Laboratory data

## CdO (powder, hydrothermal photocatalyst)
Measured results
optical gap: 1.9 eV

## OsAs2 (approximate, diffuse reflectance, 298 K)
Measured results
optical gap: 0.9 eV

## Ge25Se75 (amorphous, film, PECVD, as-deposited, contains hydrogen, Tauc plot)
Measured results
optical gap: 2.09 eV

## Si0.82H0.18 (amorphous, film, a-Si:H, 18 at.% H, deposited at 200 C, Tauc plot)
Measured results
optical gap: 1.75 eV